The accepted value for the gap of NaSn0.5Fe0.5S2 is 1.5 eV.

Rb2Hg3Sn2S8 possesses a gap of 2.4 eV.

It takes 3.27 eV to lift an electron across the gap of Na2BaSnS4.

Cs2SnI2Cl2 exhibits a gap of 2.62 eV.

E_g(tin selenohypodiphosphate (Sn2P2Se6)) = 1.73 eV.

SnWO4 (α) possesses a gap of about 1.7 eV.

For InSn, the gap is zero.

The valence and conduction bands of tritin tetroxide are separated by 2.9 eV.

SnCu5 is a metal (E_g = 0 eV).

E_g(Ba2SnSe3F2) = 2.49 eV.